Experimental results

MgI2(H2O)8 | experimental | density 2.1 g/cm³